Ra (enthalpy of atomization at 298 K, 298 K) was studied experimentally, and its cohesive energy equals 159 kJ/mol. Cd (enthalpy of formation of monatomic gas at 298 K, 298 K) was studied experimentally, and its cohesive energy equals 111.8 kJ/mol. As measured, Cu (sublimation enthalpy to monatomic gas at 298 K, 298 K) is found to have a cohesive energy of 338.3 kJ/mol. C (enthalpy of atomization from standard state) was studied experimentally, and its cohesive energy equals 716.8 kJ/mol. Na2SO3 (298 K) was studied experimentally, and its cohesive energy equals 2364 kJ/mol. As measured, Te (atomization enthalpy at 0 K, 0 K) is found to have a cohesive energy of 196 kJ/mol. As measured, Yb (enthalpy of atomization from standard state, 298 K) is found to have a cohesive energy of 152 kJ/mol. Ir (sublimation enthalpy) was studied experimentally, and its cohesive energy equals 665.7 kJ/mol. Dy (atomisation enthalpy) was studied experimentally, and its cohesive energy equals 290.4 kJ/mol. As measured, Ta (enthalpy of atomization at 298 K, from standard state, 298 K) is found to have a cohesive energy of 782 kJ/mol. Ra was studied experimentally, and its cohesive energy equals 159 kJ/mol. As measured, MgTe is found to have a cohesive energy of 571 kJ/mol. As measured, Sb (heat of atomization at 25 C, 298 K) is found to have a cohesive energy of 264 kJ/mol. Hg (solid, atomization enthalpy at 0 K, 0 K) was studied experimentally, and its cohesive energy equals 60.3 kJ/mol. As measured, Tm (atomisation enthalpy at 298 K from standard-state element, 298 K) is found to have a cohesive energy of 232.2 kJ/mol. Na (Im-3m, bcc, sublimation enthalpy) was studied experimentally, and its cohesive energy equals 109 kJ/mol.